Values from experiment

## ThOCl2 (orthorhombic, 298 K)
Measured results
standard entropy: 113.6 J/(mol K)

## OsO2 (P42/mnm, tetragonal, 298 K)
Measured results
standard entropy: 51.88 J/(mol K)

## Na2S2O3(H2O)5 (298 K)
Measured results
standard entropy: 372 J/(mol K)

## FeBr2 (P-3m1, C6, 298.15 K)
Measured results
standard entropy: 140.7 J/(mol K)